Experimental results

- GeO2 (P42/mnm, rutile, 923 K): volume thermal expansion coefficient (measured) 28.8 10⁻⁶/K
- ZrScMo2VO12 (Pbcn, orthorhombic, 298 to 773 K): volume thermal expansion coefficient (measured) -6.57 10⁻⁶/K
- CsF (303 to 348 K): volume thermal expansion coefficient (measured) 95 10⁻⁶/K
- Er2(WO4)3 (orthorhombic, 473 to 1073 K): volume thermal expansion coefficient (measured) -20.22 10⁻⁶/K
- SmBa2Cu3O6.9 (powder, 93 to 173 K): volume thermal expansion coefficient (measured) 20.6 10⁻⁶/K
- H2O (ice I, bulk ice, averaged and smoothed data, 140 K): volume thermal expansion coefficient (measured) 69 10⁻⁶/K
- Mg3Al2Si3O12 (Ia-3d, pyrope garnet): volume thermal expansion coefficient (measured) 23.6 10⁻⁶/K
- Cu2Se (P2221, orthorhombic, phase coexisting with AgCuSe in Ag0.4Cu1.6Se crystal, 295 to 373 K): volume thermal expansion coefficient (measured) 45.477 10⁻⁶/K
- Mg2GeO4 (Fd-3m, spinel, 298 to 1273 K): volume thermal expansion coefficient (measured) 32.1 10⁻⁶/K
- Al (173 K): volume thermal expansion coefficient (measured) 57 10⁻⁶/K
- Mg2SiO4 (β, assessed value, 298 K): volume thermal expansion coefficient (measured) 21.02 10⁻⁶/K
- Cu (298 K): volume thermal expansion coefficient (measured) 49.5 10⁻⁶/K
- NaCl (750 K): volume thermal expansion coefficient (measured) 166 10⁻⁶/K
- NaCl (mean coefficient): volume thermal expansion coefficient (measured) 120 10⁻⁶/K
- U (β, 935 to 973 K): volume thermal expansion coefficient (measured) 48.7 10⁻⁶/K
- NaF (298 K): volume thermal expansion coefficient (measured) 98 10⁻⁶/K